formula & method & Young's modulus [GPa] \\
\hline
C (Fd-3m, diamond, cutting-tool material, typical value) & experiment & 1020 \\
Al23O27N5 (ceramic, AlON) & experiment & 334 \\
Cu (polycrystal, drawn wire) & experiment & 123 \\
NbC (293 K) & experiment & 540 \\